Measured properties

Measurements on LaPt4Ge12 (Im-3, filled skutterudite) yield a unit cell of a = 8.62 Å.
Measurements on N3P3Cl2Br4 yield a unit cell of a = 14.29 Å, b = 13.33 Å, c = 6.48 Å.
By experiment, one obtains for Nd(OH)2Cl (1s monoclinic) a unit cell of c = 6.8 Å.
Measurements on La (Fm-3m, β, fcc, above 310 C) yield a unit cell of a = 5.3 Å.
Measurements on ZnO (P63mc, powder, wurtzite, hydrothermally grown submicron rods) yield a unit cell of a = 3.25 Å, c = 5.21 Å.
Measurements on PbCl2 (cotunnite) yield a unit cell of a = 9.03 Å, b = 7.61 Å, c = 4.53 Å.
By experiment, one obtains for IrSb (P63/mmc, NiAs type, 298 K) a unit cell of a = 3.98 Å, c = 5.52 Å.
By experiment, one obtains for GeS2 (β (low-temperature form)) a unit cell of a = 6.88 Å, b = 22.55 Å, c = 6.81 Å.